Measurements on Cs (standard enthalpy of atomisation from the element's standard state, not 0 K energy) yield a cohesive energy of 76.5 kJ/mol.
By experiment, one obtains for Pd (enthalpy of atomization at 25 C, 298 K) a cohesive energy of 389 kJ/mol.